- EuBa2Cu3O7 (Pmmm, orthorhombic, rare earth to O(3) bond, for Eu-O): bond length (experimental) 2.432 Å
- TiB2 (P6/mmm, C32, for Ti-B): bond length (experimental) 2.38 Å
- Bi3Mn4O12(NO3) (P3, powder, Mn(2)-O(1), for Mn-O): bond length (experimental) 1.84 Å
- LaB2C2 (P-42c, powder, tetragonal, for B-B): bond length (experimental) 1.725 Å
- Pu3Al (SrPb3 type, for Pu-Al): bond length (experimental) 3.181 Å
- Sr (Fm-3m, fcc, for Sr-Sr, 298 K): bond length (experimental) 4.3 Å
- MnF3 (C2/c, shortest of three distances in distorted octahedron, for Mn-F): bond length (experimental) 1.8 Å
- CsFeF3 (M-F within face-sharing octahedra, for Fe-F): bond length (experimental) 2.102 Å